Reported measurements

| composition | unit cell, lab-measured |
|---|---|
| Ta5Si3 (T1, tetragonal) | c = 5.01 Å |
| Dy2O3 (cubic) | a = 10.66 Å |
| HoCoGe (TiNiSi type) | a = 6.851 Å, b = 4.198 Å, c = 7.253 Å |
| GaSbS2Se (monoclinic) | a = 10.31 Å, b = 8.07 Å, c = 6.63 Å |